Measured properties

compound	static permittivity (lab-measured)
KCl0.78Br0.22 (at 100 kHz, 298 K)	4.9
Hf0.008Zr0.992TiO4 (ceramic, high-temperature form (α-PbO2 type), at 50.12 kHz, 98% dense)	47
BN (F-43m, cubic)	7
BaTiO3 (4mm, constant stress, along c)	168
Pb(Zn0.3333Nb0.6667)0.92Ti0.08O3 (perovskite, along [001])	4200
Y3Al0.75Fe4.25O12 (garnet)	14
MnNb2O6 (5-500 kHz, along b, 298 K)	16
Ta2O5 (film, reactively sputtered film)	20
CuInSe2 (I-42d, tetragonal)	16
Na0.49K0.49Ba0.02Nb0.98Sn0.0008Ti0.0192O3 (ceramic, 93.3% dense)	375
Ba(Co0.5W0.5)O3 (ceramic, at 7.76 GHz)	19
(Pb(Zn0.3333Nb0.6667)O3)0.92(PbTiO3)0.08 (clamped (constant strain), poled along pseudocubic [001], along a)	2720
TiO2 (ceramic, at 1 MHz)	90
SiO2 (α-quartz, constant stress, along c)	4.6
Al2O3 (ceramic, 99.5% purity, at 1 GHz, 298 K)	9.3
YAlO3 (at 10 GHz, 300 K)	16